Measured properties

RbH2AsO4 (paraelectric, point group -42m, r63, unclamped) by measurement -> Pockels coefficient 13 pm/V
ZnS (at 633 nm, hexagonal, r33, high frequency (clamped)) by measurement -> Pockels coefficient 1.8 pm/V
ZnO (at 630 nm, hexagonal (6mm), r33, clamped) by measurement -> Pockels coefficient 2.6 pm/V
LiTaO3 (at 633 nm, trigonal 3m, r13, clamped) by measurement -> Pockels coefficient 7.5 pm/V
CdTe (at 3390 nm, cubic, -43m, r41, unclamped) by measurement -> Pockels coefficient 6.8 pm/V
LiNbO3 (at 633 nm, r13, clamped and unclamped equal, absolute value, congruent, doped 1.5 mol% ZrO2) by measurement -> Pockels coefficient 7.8 pm/V
KH2PO4 (r63, clamped, high frequency up to 10^10 Hz) by measurement -> Pockels coefficient 8.5 pm/V
ZnGeP2 (I-42d, at 3390 nm, chalcopyrite, r41, clamped) by measurement -> Pockels coefficient 1.6 pm/V
LiNbO3 (at 633 nm, 3m, r22, unclamped (low frequency)) by measurement -> Pockels coefficient 7 pm/V
AlN (P63mc, at 633 nm, wurtzite, r33, unclamped) by measurement -> Pockels coefficient 1.2 pm/V
Sr0.5Ba0.5Nb2O6 (effective transverse coefficient r_c) by measurement -> Pockels coefficient 210 pm/V
KH2PO4 (r63, unclamped, 298 K) by measurement -> Pockels coefficient -10 pm/V
LiIO3 (at 633 nm, α, r13, unclamped) by measurement -> Pockels coefficient 6.4 pm/V
Bi12SiO20 (r41) by measurement -> Pockels coefficient 4.5 pm/V